Values from experiment

## GaAs (n-type; average where reported values spread, with Pt, 300 K)
Measured results
Schottky barrier for electrons: 0.98 eV